{"formula": "CdS (film, chemical-bath CdS on three-stage co-evaporated film, Cu-deficient interface layer, nominal Ga fraction 0.2, with CuIn0.8Ga0.2Se2, CdS's edge is higher)", "source": "experimental", "size of the conduction band offset [eV]": 0.3}
{"formula": "SiO2 (amorphous, film, thermally grown oxide on silicon, with Si, SiO2's edge is higher)", "source": "experimental", "size of the conduction band offset [eV]": 3.23}
{"formula": "InAs (with AlSb, 298 K)", "source": "experimental", "size of the conduction band offset [eV]": 1.36}
{"formula": "InAs (with In0.53Ga0.47As, In0.53Ga0.47As's edge is higher)", "source": "experimental", "size of the conduction band offset [eV]": 0.25}
{"formula": "Si (with Lu2O3, Lu2O3's edge is higher)", "source": "experimental", "size of the conduction band offset [eV]": 2.1}
{"formula": "ZnO (film, ZnO grown by plasma-enhanced MBE, with GaN, GaN's edge is higher)", "source": "experimental", "size of the conduction band offset [eV]": 0.8}
{"formula": "Ge ((100) face, with GaAs, GaAs's edge is higher)", "source": "experimental", "size of the conduction band offset [eV]": 0.5}
{"formula": "Ta2O5 (film, 2.8 nm film, with Si, Ta2O5's edge is higher)", "source": "experimental", "size of the conduction band offset [eV]": 0.45}
{"formula": "Gd2O3 (film, oxide grown by MBE, with GaAs, Gd2O3's edge is higher)", "source": "experimental", "size of the conduction band offset [eV]": 1.5}
{"formula": "In0.53Ga0.47As (approximate value, with Al0.48In0.52As, Al0.48In0.52As's edge is higher)", "source": "experimental", "size of the conduction band offset [eV]": 0.5}
{"formula": "LuAlO3 (film, hexagonal, with Si, LuAlO3's edge is higher)", "source": "experimental", "size of the conduction band offset [eV]": 2}
{"formula": "Si3N4 (amorphous, with Si, Si3N4's edge is higher)", "source": "experimental", "size of the conduction band offset [eV]": 2.2}